| composition | elastic constant C12 [GPa], lab-measured |
|---|---|
| W (Im-3m, bcc, adiabatic, 300 K) | 205 |
| NaBi(MoO4)2 (scheelite type) | 51.97 |
| KAl0.545Cr0.455(SO4)2(H2O)12 (298 K) | 10 |
| LiBr (Fm-3m, NaCl structure, adiabatic, 298 K) | 18.7 |
| Fe2SiO4 (fayalite (olivine), 298 K) | 94 |
| NaCl (cubic, 298 K) | 12 |
| HgSe (F-43m, sphalerite) | 44 |
| Ge | 48.5 |
| CaF2 (Fm-3m, fluorite, adiabatic, 295.5 K) | 44.62 |
| Fe | 134 |
| Ni (cubic, adiabatic, 298 K) | 150 |
| Bi12SiO20 (cubic (BSO)) | 30.2 |
| Nb | 133.19 |
| K | 3.3 |
| KI (295.55 K) | 4 |
| Si (Fd-3m, diamond, 1164 K) | 59 |
| V (cubic, 100 K) | 119.06 |
| Cu0.9519Al0.0481 | 121.6 |
| Y3Fe5O12 (298 K) | 110.6 |
| Nb3Sn (24.5 at.% Sn, 300 K) | 112.4 |
| SiO2 (P42/mnm, stishovite) | 207 |
| HgTe | 36.6 |
| NaBr (295 K) | 10.9 |
| Ge (Fd-3m, diamond, 298 K) | 48.2 |